Values from experiment

- CdS (at 3390 nm, hexagonal, in the basal plane): refractive index (experimental) 2.276
- TlBr0.457I0.543 (at 1160 nm, 298 K): refractive index (experimental) 2.428